Diholmium trisulfide (Ho2S3) exhibits a bandgap of 2.58 eV. Holmium dodecaboride (HoB12) is metallic, so its bandgap is 0 eV.